Measured properties

[experimental] TiO2 (rutile): melting point = 1843 °C
[experimental] LaNi: melting point = 685 °C
[experimental] Y4Si2O7N2 (monoclinic J-phase, cuspidine type, approximate): melting point = 2000 °C
[experimental] K2S6: melting point = 196 °C